Experimental results

By experiment, one obtains for CaHfO3 (orthorhombic) a melting point of 2470 °C.

By experiment, one obtains for CaNbCl7 (incongruent) a melting point of 204 °C.

Measurements on GeH3PH2 yield a melting point of -133 °C.

Measurements on BaTaCl7 (incongruent) yield a melting point of 362 °C.

By experiment, one obtains for TiAg (L1_0 (CuAu type), ordered f.c. tetragonal, incongruent (peritectic), approximate, ±20) a melting point of 1025 °C.

Measurements on SmGa4S7 (incongruent) yield a melting point of 1177 °C.

Measurements on Cd3Sb2 (metastable phase) yield a melting point of 423 °C.

By experiment, one obtains for W2C (hcp) a melting point of 2750 °C.

Measurements on MnB2 (congruent) yield a melting point of 1988 °C.

By experiment, one obtains for Cu8SiS6 (congruent) a melting point of 1186 °C.

Measurements on Li2Te yield a melting point of 1204 °C.

By experiment, one obtains for TlBr a melting point of 460 °C.